## NiO (bulk (lattice) diffusion, for Cr)
Experimental results
activation energy of diffusion: 2.9 eV

## KCl (for Cl, 833 to 1023 K)
Experimental results
activation energy of diffusion: 2.1 eV

## AgCl (Fm-3m, NaCl type, for Ag, 473 to 673 K)
Experimental results
activation energy of diffusion: 1 eV

## Si (positive vacancy component, for B)
Experimental results
activation energy of diffusion: 3.5 eV

## PbSe (1e+18 carriers per cm³, for Sb)
Experimental results
activation energy of diffusion: 2 eV

## GaSb (labelled I of two, for Fe, 773 to 923 K)
Experimental results
activation energy of diffusion: 1.9 eV

## Hf (P63/mmc, α (hcp), for Hf)
Experimental results
activation energy of diffusion: 3.8 eV

## Si0.9Ge0.1 (unstrained, for Ge)
Experimental results
activation energy of diffusion: 4.7 eV

## Ge (for As)
Experimental results
activation energy of diffusion: 2.5 eV

## InSb (for Hg)
Experimental results
activation energy of diffusion: 1.2 eV

## Si (apparent activation energy, for Zn)
Experimental results
activation energy of diffusion: 1.4 eV

## Si (amorphous, film, undoped a-Si:H, 10 at.% H, deuterium tracer, for H)
Experimental results
activation energy of diffusion: 1.5 eV